Values from experiment

- Fe (Im-3m, bcc, from measured stiffnesses, c12/(c11+c12), along [001]): Poisson's ratio (experimental) 0.368
- Ca5(PO4)3OH (powder, apatite, synthetic, isotropic compact, extrapolated from high pressure to full density): Poisson's ratio (experimental) 0.28
- GdB6 (from elastic constants, c12/(c11+c12), along [100], 200 K): Poisson's ratio (experimental) 0.099
- BeO (P63mc, polycrystal, bromellite, 298 K): Poisson's ratio (experimental) 0.205
- Si (substrate, approximate): Poisson's ratio (experimental) 0.23
- SiC (α): Poisson's ratio (experimental) 0.14
- TaC: Poisson's ratio (experimental) 0.206
- MgO (cubic): Poisson's ratio (experimental) 0.18